Experiments find that CaLaBa(Cu0.93Fe0.07)3O7 (P4/mmm, polycrystal, tetragonal, species G, fresh sample, for Fe, 298 K) has a quadrupole splitting of 0.57 mm/s.

Experiments find that Ca2.8Fe0.7Al1.3Si3O12 (Ia-3d, garnet, octahedral Fe3+, for Fe, 298 K) has a quadrupole splitting of 0.58 mm/s.

Experiment gives Fe2O3 (R-3c, powder, hematite, from six-line magnetic pattern, (V2-V1+V5-V6)/2; unshocked starting powder, for Fe, 298 K) a quadrupole splitting of 0.216 mm/s.

Experiment gives Al5Fe2 (film, doublet assigned to this phase in annealed ion-mixed Al-Fe layer, for Fe, 298 K) a quadrupole splitting of 0.54 mm/s.